GaSe (direct) was studied experimentally, and its band gap equals 2.0 eV.
As measured, GaSb is found to have a band gap of 0.7 eV.
Rb2Sn2S8 (α, monoclinic) was studied experimentally, and its band gap equals 2.2 eV.
As measured, In0.52Al0.48As (298 K) is found to have a band gap of 1.5 eV.
As measured, CdTe (zincblende, 300 K) is found to have a band gap of 1.5 eV.
As measured, MnO2 (pyrolusite) is found to have a band gap of 0.2 eV.
As measured, Cd0.9Mn0.1Se (P63mc, wurtzite) is found to have a band gap of 2.0 eV.
LaBr3 (P63/m, hexagonal, Ce-doped) was studied experimentally, and its band gap equals 5.6 eV.